Measured properties

Task: give the experimental result for MgO (at 5000 nm, Kodak Irtran 5).
Answer: refractive index 1.637

Q: What refractive index has been measured for NaAl(CO3)(OH)2 (at 589 nm, dawsonite, Montreal natural crystal, least principal value)?
A: 1.466.